Experimental results

Q: What unit cell has been measured for Be2Cr (P63/mmc, C14)?
A: a = 4.3 Å, c = 6.93 Å.

Task: give the experimental result for HgAl2Te4 (P-42m).
Answer: unit cell a = 6 Å, c = 6.05 Å

Q: What unit cell has been measured for AlEr2 (Co2Si type)?
A: a = 6.52 Å, b = 5.01 Å, c = 9.28 Å.

Q: What unit cell has been measured for Na4K2Ca2(Al6Si6O24)(SO4)Cl2 (microsommite)?
A: a = 22.16 Å.